Laboratory data

Q: What standard entropy has been measured for HfB2 (hexagonal, 298 K)?
A: 42.9 J/(mol K).

Q: What standard entropy has been measured for Na2CO3(H2O)10 (natron)?
A: 562.7 J/(mol K).

Q: What standard entropy has been measured for Ta2O5 (298.15 K)?
A: 143.11 J/(mol K).

Q: What standard entropy has been measured for CoAs2 (298 K)?
A: 92.9 J/(mol K).

Task: give the experimental result for CdBr2 (R-3m, C19, 298 K).
Answer: standard entropy 133.4 J/(mol K)

Task: give the experimental result for Na3AlF6 (α (cryolite), 298.15 K).
Answer: standard entropy 238.5 J/(mol K)

Q: What standard entropy has been measured for Mg3Si2O5(OH)4 (antigorite, 298 K)?
A: 222.5 J/(mol K).

Q: What standard entropy has been measured for CaSO4(H2O)0.5 (α, 298 K)?
A: 130.5 J/(mol K).

Task: give the experimental result for KI (Fm-3m, B1, 298 K).
Answer: standard entropy 104.6 J/(mol K)

Task: give the experimental result for Al2O3(H2O) (Pnma, diaspore, 298 K).
Answer: standard entropy 70.67 J/(mol K)

Task: give the experimental result for KMg3AlSi3O10(OH)2 (phlogopite, Al/Si ordered, 298.15 K).
Answer: standard entropy 315.9 J/(mol K)

Task: give the experimental result for Ag2Se (298 K).
Answer: standard entropy 150.71 J/(mol K)

Q: What standard entropy has been measured for Re (298 K)?
A: 37.2 J/(mol K).

Task: give the experimental result for As2S3 (orpiment, 298.15 K).
Answer: standard entropy 163.8 J/(mol K)

Q: What standard entropy has been measured for ZrCl4 (298 K)?
A: 186.3 J/(mol K).

Task: give the experimental result for NH4Br (cubic, 298 K).
Answer: standard entropy 113 J/(mol K)

Task: give the experimental result for TiO (298 K).
Answer: standard entropy 34.76 J/(mol K)

Q: What standard entropy has been measured for SbCl3 (298 K)?
A: 187.1 J/(mol K).

Task: give the experimental result for As (α-As, 298 K).
Answer: standard entropy 35.689 J/(mol K)

Task: give the experimental result for In2Se3 (hexagonal).
Answer: standard entropy 195 J/(mol K)

Q: What standard entropy has been measured for TaC (Fm-3m, B1, 298 K)?
A: 42.4 J/(mol K).

Q: What standard entropy has been measured for Zn2TiO4 (spinel, 298.15 K)?
A: 143.1 J/(mol K).

Q: What standard entropy has been measured for ZnS (more stable of two crystalline forms, 298 K)?
A: 57.7 J/(mol K).

Q: What standard entropy has been measured for Ni3S4 (298 K)?
A: 186.6 J/(mol K).